compound, source, elastic constant C24 [GPa]
"NaAlSi3O8 (low albite, x2 parallel to b, x1 perpendicular to b and c)", measured, -3.9